{"formula": "Ni50Mn18.875Cu6.125Ga25 (approximate; first-order, coincides with martensitic transformation)", "source": "experimental", "Curie temperature [K]": 299}